TiCuH1.41 (amorphous, for H) by measurement -> activation energy of diffusion 40 kJ/mol
Nb (below 1000 K, for D) by measurement -> activation energy of diffusion 12 kJ/mol
V (for Fe, 1473 to 1823 K) by measurement -> activation energy of diffusion 319 kJ/mol
LiNbO3 (through X-cut face, for Er, along a, 1273 to 1373 K) by measurement -> activation energy of diffusion 289 kJ/mol
TiH1.6 (γ, for H) by measurement -> activation energy of diffusion 39 kJ/mol
Co0.8Ni0.2 (polycrystal, paramagnetic region, for Co, 1363 to 1519 K) by measurement -> activation energy of diffusion 297 kJ/mol
Fe (α, approximate value, for Fe) by measurement -> activation energy of diffusion 239 kJ/mol
Fe0.9Mn0.1 (chemical interdiffusion coefficient, for Mn, 1123 to 1573 K) by measurement -> activation energy of diffusion 264 kJ/mol
KCl (for K, 800 to 950 K) by measurement -> activation energy of diffusion 207 kJ/mol
Nb (for S, 1373 to 1773 K) by measurement -> activation energy of diffusion 306 kJ/mol
Fe0.8959Mn0.1041 (polycrystal, for Fe, 1263 to 1573 K) by measurement -> activation energy of diffusion 276 kJ/mol
Fe (α, for Fe, 1063 to 1173 K) by measurement -> activation energy of diffusion 239 kJ/mol
FeAl (Pm-3m, B2, for Ni) by measurement -> activation energy of diffusion 284 kJ/mol
Ni0.948Nb0.052 (for Ni, 1303 to 1503 K) by measurement -> activation energy of diffusion 260 kJ/mol
Cu (for Cr, 1073 to 1343 K) by measurement -> activation energy of diffusion 224 kJ/mol
Fe0.644Cr0.356 (polycrystal, for S, 1123 to 1473 K) by measurement -> activation energy of diffusion 177 kJ/mol
Fe (Fm-3m, γ, fcc, for As) by measurement -> activation energy of diffusion 247 kJ/mol
Fe (γ, for Nb, 1210 to 1604 K) by measurement -> activation energy of diffusion 267 kJ/mol
Ni75.1Al24.9 (Pm-3m, L1_2, for Fe) by measurement -> activation energy of diffusion 335 kJ/mol
Fe (Im-3m, polycrystal, α, paramagnetic, for Sn, 1073 to 1183 K) by measurement -> activation energy of diffusion 222 kJ/mol
La (polycrystal, β, for La, 933 to 1113 K) by measurement -> activation energy of diffusion 189 kJ/mol
Ti (for C) by measurement -> activation energy of diffusion 182 kJ/mol
Al2O3 (for O) by measurement -> activation energy of diffusion 636 kJ/mol
Mo (for H, 523 to 623 K) by measurement -> activation energy of diffusion 36 kJ/mol
Ni (self-diffusion, for Ni) by measurement -> activation energy of diffusion 293 kJ/mol
MgO (for Ca, 1063 to 2123 K) by measurement -> activation energy of diffusion 266 kJ/mol
Cu2O (Pn-3m, cuprite, nominally dry, for O) by measurement -> activation energy of diffusion 167 kJ/mol
Ag (for In) by measurement -> activation energy of diffusion 170 kJ/mol
Nb0.32Zr0.68 (polycrystal, for Co, 1125 to 1645 K) by measurement -> activation energy of diffusion 154 kJ/mol
Au (for Au, 973 to 1173 K) by measurement -> activation energy of diffusion 176 kJ/mol
MgO (polycrystal, volume diffusion, extrinsic region, 100 ppm Ca-doped, sintered at 1250 C, for O, 1389 to 1515 K) by measurement -> activation energy of diffusion 283 kJ/mol
GaAs (for Sn, 1100 to 1500 K) by measurement -> activation energy of diffusion 241 kJ/mol